Values from experiment

Cr5Si3 (298 K) by measurement -> formation enthalpy -280 kJ/mol
Nb2O5 by measurement -> formation enthalpy -1940 kJ/mol
UO3 (α, disordered, may deviate from exact stoichiometry, 298.15 K) by measurement -> formation enthalpy -1217.5 kJ/mol
Ca4Al2(OH)14(H2O)4 (AFm, 298 K) by measurement -> formation enthalpy -7656.6 kJ/mol